compound	electron mobility (lab-measured) [cm²/(V s)]
CuInSe2 (maximum value)	150
InP (Fe-doped, 300 K)	4600
ZnO (P63mc, wurtzite)	80
GaSb (F-43m, zincblende, typical moderately doped material, 300 K)	4600
GaAs (film, 2.1e+16 carriers per cm³, n-type OMCVD epilayer, carriers given as ND-NA, 77 K)	9960
Hg0.4Cd0.6Te (298 K)	1550
C (Fd-3m, diamond, intrinsic)	2800
Xe (solid, drift, 157 K)	4500
ZnO (film, 3.1e+18 carriers per cm³, n-type, epitaxial on sapphire, deposited at 500 C, in the basal plane, Hall, 300 K)	20.1
GaAs (film, 6e+15 carriers per cm³, n-type epitaxial layer, compensated by carbon acceptors, 77 K)	16000
Zn0.96Ga0.04O (film, 5.5e+20 carriers per cm³, n-type, sputtered, dopant level of highest conductivity, Hall, 298 K)	20
Si (intrinsic, low impurity concentration, 300 K)	1700
ZnO (P63mc, film, wurtzite, n-type, undoped, MOCVD film annealed in N2)	85.2
InP (film, 2e+15 carriers per cm³, undoped epitaxial layer, 4000 G, Hall, 300 K)	5350
Cd2SnO4 (film, degenerate n-type, carriers above 1e20 per cm3, magnetron sputtered film, 298 K)	35
Si	1240
SnO2 (film, 1.3e+20 carriers per cm³, F-doped, before hydrogen plasma treatment)	10
BaTiO3 (KF flux grown, reduced, Hall, 298 K)	0.1
AgCl (Fm-3m, 200 K)	70
InP (film, 1e+14 carriers per cm³, undoped, MOVPE, 300 K)	5500
PtSb2 (2.4e+16 carriers per cm³, n-type, low impurity content, Hall, 77 K)	3140
EuB6 (3e+19 carriers per cm³, Hall, 77 K)	325
Si (purest material, drift, 300 K)	1450
TlBr (300 K)	30
Si (amorphous, film, donor hopping, glow-discharge film, P-doped and B-compensated, donors 4.7e17 cm-3, drift, 298 K)	3e-05
SiC (4H, 300 K)	800
ZnO (film, 1.5e+21 carriers per cm³, heavily Al-doped, 1.6-3.2%, Hall)	49
ZnTe (F-43m, zincblende, low carrier density, Hall, 300 K)	340
InSb (F-43m, 1e+17 carriers per cm³, zincblende, 77 K)	150000
SiC (P63mc, 5.2e+17 carriers per cm³, 6H, n-type, nitrogen doped, compensated, Hall, 298 K)	136
InAs (zincblende, 300 K)	30000
Ge (approximate, 298 K)	3800